Measured properties

[measured] Cu4SnS4 (β, orthorhombic): unit cell = b = 7.69 Å
[measured] Mn (γ, face-centred tetragonal, In type, electrolytic, face-centred cell): unit cell = a = 3.77 Å, c = 3.53 Å
[measured] Ni0.710P0.221Sn0.068 (Fm-3m, T2, C6Cr23 type, composition from microprobe): unit cell = a = 11.12 Å
[measured] K2NpF6 (powder, α, fluorite type, face-centered cubic): unit cell = a = 5.91 Å
[measured] Cu3Mg2Si (P63/mmc, MgZn2 type (C14), low-temperature form): unit cell = a = 5.01 Å, c = 7.89 Å
[measured] Fe16N2 (α'' tetragonal): unit cell = a = 5.72 Å, c = 6.29 Å
[measured] KPdF3 (orthorhombic, GdFeO3 type): unit cell = a = 5.98 Å, b = 6 Å, c = 8.5 Å
[measured] MnTe2: unit cell = a = 6.94 Å
[measured] Hg4GeS6 (low-temperature monoclinic): unit cell = a = 12.34 Å
[measured] ZrF4(H2O)3 (triclinic): unit cell = a = 5.94 Å, b = 6.96 Å, c = 7.55 Å
[measured] CoGa (Pm-3m, B2): unit cell = a = 2.88 Å
[measured] (NH4)2PO3F(H2O): unit cell = a = 6.3 Å, b = 8.29 Å, c = 12.76 Å